Experimental results

| formula | isomer shift [mm/s], experimental |
|---|---|
| RuO2 (relative to Ru metal, for Ru, 4.2 K) | -0.26 |
| AuBr (relative to 197Pt/Pt source, liquid helium temperature, for Au) | -1.4 |